Experimental results

[experimental] Gd (12 K): linear thermal expansion coefficient = 0.015 10⁻⁶/K
[experimental] Mo2C: linear thermal expansion coefficient = 8 10⁻⁶/K
[experimental] SiO2 (amorphous, 293 K): linear thermal expansion coefficient = 0.35 10⁻⁶/K
[experimental] Y3Al5O12 (Ia-3d): linear thermal expansion coefficient = 6.9 10⁻⁶/K